Laboratory data

## NbN (Fm-3m, rock salt)
Measured results
resistivity: 78 μΩ cm